Values from experiment

Task: give the experimental result for Tl2Ba2CaCu2O8 (Tl-2212, as-grown).
Answer: superconducting temperature 104 K

Q: What superconducting temperature has been measured for Tc?
A: 7.8 K.

Task: give the experimental result for YBa2Cu3O6.5.
Answer: superconducting temperature 45 K

Q: What superconducting temperature has been measured for YBa2Cu3O7 (nominal formula, oxygen-deficient O7-x)?
A: 93 K.

Q: What superconducting temperature has been measured for Ba(Fe0.925Co0.075)2As2 (film, epitaxial film, highest Tc versus Co content)?
A: 26 K.

Task: give the experimental result for Tl2Ba2Ca0.95Y0.05Cu1.88Co0.12O8 (ceramic, Tl-2212, nominal cations).
Answer: superconducting temperature 85 K

Task: give the experimental result for Mo27Re25Ru34Pd5Pt9 (P63/mmc, hcp).
Answer: superconducting temperature 4.9 K

Task: give the experimental result for PtZr (P63/mmc, A3).
Answer: superconducting temperature 3 K